Values from experiment

formula	refractive index (experimental)
(NH4)3AlF6 (at 589 nm)	1.404
Nd0.05Gd0.95Al3(BO3)4 (at 589.3 nm, in the basal plane, 338.5 K)	1.7764
Pt (at 2000 nm)	5.29
ThO2 (film, at 215 nm, 95.2 nm thick film)	2.102
ZnO (at 589 nm, hexagonal)	2.01
Tl2Mn(SO4)2(H2O)6 (P21/c, at 589.3 nm, schönite type, least principal value, 298 K)	1.5861
HgS (at 10600 nm, trigonal (32), in the basal plane, 293 K)	2.6
Cu(UO2)2(PO4)2(H2O)12 (at 589 nm, torbernite, along c)	1.582